Values from experiment

Bi5Ti3CrO15 was studied experimentally, and its Curie-Weiss temperature equals -25 K.
As measured, NaNdMnWO6 (P21) is found to have a Curie-Weiss temperature of -35 K.
ZnFe2O4 (Fd-3m, spinel, approximate value) was studied experimentally, and its Curie-Weiss temperature equals 100 K.
As measured, HoCu4Ag (F-43m, polycrystal, AuBe5 type) is found to have a Curie-Weiss temperature of 12 K.
MnS (fcc cation lattice) was studied experimentally, and its Curie-Weiss temperature equals -528 K.
CoTiO3 (R-3, ilmenite) was studied experimentally, and its Curie-Weiss temperature equals -3 K.
As measured, CuCr2O4 (spinel) is found to have a Curie-Weiss temperature of -600 K.
Fe2(SO4)3 (monoclinic, fit above 60 K) was studied experimentally, and its Curie-Weiss temperature equals -82 K.
MnGe (P213, B20 (FeSi type)) was studied experimentally, and its Curie-Weiss temperature equals 187 K.
As measured, TmPd2Sn (Fm-3m, L2_1 (Heusler)) is found to have a Curie-Weiss temperature of 0 K.
La2Mn2O7 (monoclinic) was studied experimentally, and its Curie-Weiss temperature equals 159 K.
As measured, Eu0.95Gd0.05Se (approximate value and composition) is found to have a Curie-Weiss temperature of 45 K.
As measured, RuEu1.5Ce0.5Sr2Cu2O10 (ceramic, Ru-1222, Ru contribution after subtracting Nb analogue, nominal oxygen content) is found to have a Curie-Weiss temperature of 134 K.
UBe13 (from high-temperature susceptibility) was studied experimentally, and its Curie-Weiss temperature equals -53 K.
As measured, LaCo2P2 is found to have a Curie-Weiss temperature of 137 K.
CePt5 (P6/mmm, CaCu5 type) was studied experimentally, and its Curie-Weiss temperature equals -1 K.
As measured, ThCo2Ge2 (I4/mmm, ThCr2Si2 type) is found to have a Curie-Weiss temperature of 30 K.
As measured, TbIr2Si2 (I4/mmm, ThCr2Si2 type) is found to have a Curie-Weiss temperature of 42 K.
YbInCu4 (above valence transition) was studied experimentally, and its Curie-Weiss temperature equals -15 K.
Pr2O3 was studied experimentally, and its Curie-Weiss temperature equals -73 K.
As measured, Dy is found to have a Curie-Weiss temperature of 159 K.
AlFeF5(H2O)2 (powder, Curie-Weiss fit 3-300 K) was studied experimentally, and its Curie-Weiss temperature equals -7.8 K.
As measured, EuO is found to have a Curie-Weiss temperature of 76 K.
Ni2FeBO5 was studied experimentally, and its Curie-Weiss temperature equals -832 K.